Laboratory data

- Y (α, along a, 298 K): linear thermal expansion coefficient (experimental) 6 10⁻⁶/K
- W (certified reference material, 140 K): linear thermal expansion coefficient (experimental) 3.6 10⁻⁶/K
- BaY2O4 (298 to 1273 K): linear thermal expansion coefficient (experimental) 11 10⁻⁶/K
- SiC (whisker, >98% SiC, typical value): linear thermal expansion coefficient (experimental) 4.8 10⁻⁶/K
- Na2CsC60 (Pa-3, powder, primitive cubic, 200 to 265 K): linear thermal expansion coefficient (experimental) 22 10⁻⁶/K
- MgO (ceramic, mean up to the upper temperature): linear thermal expansion coefficient (experimental) 16 10⁻⁶/K
- ZnTe (298 K): linear thermal expansion coefficient (experimental) 9 10⁻⁶/K
- In (293 K): linear thermal expansion coefficient (experimental) 32 10⁻⁶/K
- Al (400 K): linear thermal expansion coefficient (experimental) 25 10⁻⁶/K
- Zn (along c, 200 K): linear thermal expansion coefficient (experimental) 66 10⁻⁶/K
- Na (recommended values, 200 K): linear thermal expansion coefficient (experimental) 65 10⁻⁶/K
- Si (1000 K): linear thermal expansion coefficient (experimental) 4.7 10⁻⁶/K
- Al2TiO5 (298 to 773 K): linear thermal expansion coefficient (experimental) 8.6 10⁻⁶/K
- CsBr (293 to 323 K): linear thermal expansion coefficient (experimental) 48 10⁻⁶/K
- ZrB2 (P6/mmm, AlB2 type, 298 to 773 K): linear thermal expansion coefficient (experimental) 5.7 10⁻⁶/K
- CsMg2Al5Si4O18 (cordierite, mean over directions, crystallized from glass, 295 to 1073 K): linear thermal expansion coefficient (experimental) 2.2 10⁻⁶/K